Laboratory data

InAs (at 500 nm, 298 K) | measured | refractive index 4.5
KNO3 (at 589 nm, niter, middle principal value) | measured | refractive index 1.5
KAlSi3O8 (C2/m, at 589 nm, sanidine, greatest principal value) | measured | refractive index 1.528
GaAs (zincblende, 298 K) | measured | refractive index 3.34
K2Rh2(NH3)4(NO2)8(H2O) (at 589 nm, greatest principal value) | measured | refractive index 1.716
CaB6O8(OH)4(H2O)3 (P21/c, at 589 nm, gowerite, middle principal value) | measured | refractive index 1.502
CaSO4 (at 589 nm, intermediate modification between soluble and natural anhydrite, least principal value) | measured | refractive index 1.562
Mg3Si4O10(OH)2 (at 589 nm, talc) | measured | refractive index 1.59
H5NiF7(H2O)6 (at 589 nm, greatest principal value) | measured | refractive index 1.408
Sb2S3 (at 5000 nm) | measured | refractive index 2.8
Mn7(AsO4)2(OH)8 (at 589 nm, allactite) | measured | refractive index 1.799
K0.016Na0.87Ca0.114Al1.114Si2.886O8 (at 589 nm, plagioclase, natural, unheated, greatest principal value) | measured | refractive index 1.5438